- Be (P63/mmc, hcp): work function (experimental) 4.98 eV
- Ni: work function (experimental) 5.15 eV
- W (Im-3m, (321) face, bcc): work function (experimental) 4.6 eV
- Al2O3: work function (experimental) 4.7 eV
- CrSi2: work function (experimental) 3.78 eV
- Ta (Richardson work function, not temperature-corrected): work function (experimental) 4.19 eV
- Re (approximate, surface state affects value): work function (experimental) 4.97 eV
- Cu: work function (experimental) 4.47 eV
- V: work function (experimental) 4.13 eV
- LaB6 (ceramic, Richardson work function, sintered, 50% dense, emission constant 29 A/cm2/K2, 1100 to 1300 K): work function (experimental) 2.66 eV
- C (monolayer, graphene, one layer, transferred onto Al2O3/Al foil): work function (experimental) 4.56 eV
- Cu2O (Pn-3m, cuprite, approximate, 300 K): work function (experimental) 4.84 eV